Laboratory data

(NH3OH)2SO4 | experimental | formation enthalpy -281.9 kcal/mol
CsI (Pm-3m, CsCl type, 298 K) | experimental | formation enthalpy -83.7 kcal/mol
NaCl | experimental | formation enthalpy -97.69 kcal/mol
UO3 (corrected value, 298 K) | experimental | formation enthalpy -288 kcal/mol
NbO (298 K) | experimental | formation enthalpy -99.9 kcal/mol
Ba3N2 (298 K) | experimental | formation enthalpy -90 kcal/mol
TaBr5 (298 K) | experimental | formation enthalpy -143 kcal/mol
Li4SiO4 (298 K) | experimental | formation enthalpy -556.9 kcal/mol
GaP (F-43m, sphalerite, 298 K) | experimental | formation enthalpy -24.4 kcal/mol
Al(NO3)3(H2O)9 (298 K) | experimental | formation enthalpy -897.59 kcal/mol
B2O3 (crystalline, 298 K) | experimental | formation enthalpy -302 kcal/mol
Ag2C2 (298 K) | experimental | formation enthalpy 84.5 kcal/mol